Laboratory data

By experiment, one obtains for Ce3Pd20Si6 (Fm-3m, polycrystal, Cr23C6 type, transition presumed antiferromagnetic, sample dependent) a Néel temperature of 0.31 K. By experiment, one obtains for CoO (Fm-3m, rocksalt, bulk, approximate) a Néel temperature of 291 K. By experiment, one obtains for CoCl2 (lambda peak from magnetic ordering) a Néel temperature of 24.71 K. By experiment, one obtains for UPt3 (approximate) a Néel temperature of 5 K. By experiment, one obtains for NH4CoF3 (canted antiferromagnet, coincides with structural transition) a Néel temperature of 124.5 K. By experiment, one obtains for CeTe (Fm-3m, NaCl type) a Néel temperature of 2.15 K. Measurements on DyFeO3 (distorted perovskite) yield a Néel temperature of 645 K. By experiment, one obtains for Ca2YbRuO6 (double perovskite) a Néel temperature of 34 K.